Reported measurements

As measured, Er2Al (Er2Al type) is found to have a unit cell of a = 7.523 Å, b = 9.056 Å, c = 10.925 Å.
As measured, Zn8Be6Si6O24S2 (P-43n, genthelvite) is found to have a unit cell of a = 8.109 Å.
MnAl2(SO4)4(H2O)22 (apjohnite) was studied experimentally, and its unit cell equals a = 6.198 Å, b = 24.347 Å, c = 21.266 Å.
Na0.6VSe2 was studied experimentally, and its unit cell equals a = 3.482 Å.